PbBi₄Te₇
Gap: 0.2 eV

BaBi₂Nb₂O₉
Gap: 3.3 eV

BiSeI
Gap: 1.32 eV

PbBi₂Nb₂O₉
Gap: 2.88 eV